{"formula": "NpCo2 (for Np, 4.2 K)", "source": "lab-measured", "hyperfine field [kOe]": 980}
{"formula": "Pd2MnSb0.9Sn0.1 (average field at the Z site, for Sn, 100 K)", "source": "lab-measured", "hyperfine field [kOe]": 37}
{"formula": "NiFe2O4 (octahedral site, for Fe, 300 K)", "source": "lab-measured", "hyperfine field [kOe]": 525}
{"formula": "FeCl3 (extrapolated to 0 K, for Fe, 0 K)", "source": "lab-measured", "hyperfine field [kOe]": 487}
{"formula": "MnP (higher-frequency line of two, for P, 80 K)", "source": "lab-measured", "hyperfine field [kOe]": 42.9}
{"formula": "Fe2O3 (film, hematite, laser-treated steel surface A1, for Fe, 298 K)", "source": "lab-measured", "hyperfine field [kOe]": 515}
{"formula": "FeSiO3 (Pbca, orthopyroxene, M2 site, for Fe, 4.2 K)", "source": "lab-measured", "hyperfine field [kOe]": 113}
{"formula": "Fe0.983Al0.017 (average over all Fe sites, 0.83 wt% Al, for Fe, 298 K)", "source": "lab-measured", "hyperfine field [kOe]": 325.4}
{"formula": "Fe3O4 (magnetite, site with 0.27 mm/s isomer shift, for Fe, 298 K)", "source": "lab-measured", "hyperfine field [kOe]": 491}
{"formula": "Ni (at dilute Te impurity nuclei from 125Sb doping, for Te)", "source": "lab-measured", "hyperfine field [kOe]": 170}
{"formula": "KNiF3 (perovskite, at dilute 111mCd impurity nucleus, for Cd)", "source": "lab-measured", "hyperfine field [kOe]": 105.6}
{"formula": "Er (for Er, 4.2 K)", "source": "lab-measured", "hyperfine field [kOe]": 7550}